Values from experiment

compound	thermal conductivity (measured) [W/(m K)]
Pt (highest-purity specimen, 600 K)	72
Cd (573 K)	89
BeO (ceramic, 99.5% BeO, 373 K)	193
Ti3AlC2 (polycrystal, 95.3% dense, pressureless sintered)	29.11
BeO (2273 K)	15.1
MgO (Fm-3m, periclase, 823 K)	13.9
(La0.14Ce0.14Pr0.14Nd0.14Sm0.14Eu0.14Gd0.14)2(Hf0.5Zr0.5)2O7	1.97
CdTe (impurities below 2e18 cm-3, 150 K)	18.4
NaCl	6
Bi0.5Sb1.5Te3 (p-type, with 1.75% Se added, 298 K)	1.27
Zn (commercially pure, at 60% of melting temperature)	111
Zr (873 K)	22
Ce (Fm-3m, fcc, 300 K)	11.4
LiNbO3 (trigonal, 298 K)	4.2
NbC0.855 (293 K)	10.7
Al6Si2O13 (ceramic, mullite, 1673 K)	3.8
ThO2 (473 K)	8.883
Os (smoothed fit to data, 1600 K)	87.102
ZrSiO4 (ceramic, dense, fine-grained, typical value, 298 K)	8
Nb (superconducting state; typical value, depends on purity and specimen size, 1 K)	6
Y2O3 (ceramic, black, 99% pure, H2-treated, 0.5-4% porosity, 293 K)	18.9
ZnFe2O4 (Fd-3m, normal spinel, approximate value, 298 K)	6.28
Zn (0.2% impurities, 473 K)	107
W (99.9% pure)	159